Reported measurements

MnO2 (γ, Pnam setting) | measured | unit cell a = 9.32 Å, b = 4.45 Å, c = 2.85 Å
LaBiTe3 (R-3m, Bi2Te2S type) | measured | unit cell a = 4.39 Å, c = 30.2 Å
B (high-temperature rhombohedral) | measured | unit cell a = 10.94 Å, c = 23.81 Å
Ce (α, hexagonal) | measured | unit cell a = 3.65 Å